Experimental results

compound	band gap (lab-measured) [eV]
TlBr (cubic, 4.2 K)	2.64
InP (bulk, listed as optical band gap)	1.35
Sb2Se3 (indirect, 300 K)	1.11
GaN (P63mc, wurtzite, approximate value)	3.4
Se (hexagonal tellurium structure, 298 K)	1.8
KCl	8.5
ZnSe (F-43m, zincblende, direct, 0 K)	2.83
Cu2O (cubic)	2.17
KEuGeS4 (monoclinic)	1.71
ZnS	3.71
CdSnAs2 (direct, 298 K)	0.26
AgGaSe2	1.83